Experimental results

composition & method & core-level binding energy [eV] \\
\hline
Sm (N3, for Sm) & experiment & 249 \\